Another example is MnP₄ (C2/c), with a forbidden gap of 0.28 eV.

PdPAs ($E_g$ = 0.45 eV) is a narrow-gap material.

It takes 2.0 eV to lift an electron across the forbidden gap of Cs₄GeP₄Se₁₂.

The forbidden gap of boron phosphide (BP) is 2.0 eV.